Reported measurements

formula	activation energy of diffusion (lab-measured) [kcal/mol]
Fe0.8Ni0.2 (polycrystal, for Fe, 1073 to 1573 K)	75
Nb (polycrystal, for Co, 1773 to 2373 K)	70.5
Fe0.5Ni0.5 (Fm-3m, gamma, chemical interdiffusion, for Ni, 1273 to 1563 K)	75.7
CuZn (β-brass, effective value, partly ordered, long-range order 0.55-0.78, for Cu, 654 to 715 K)	37.09
Si (for Si, 1318 to 1663 K)	115.8
FeOOH (α, for H, 309 to 367 K)	8.2
Ni0.514Co0.486 (for Ni, 1172 to 1465 K)	60.6
ZnFe2O4 (for Zn, 1173 to 1623 K)	86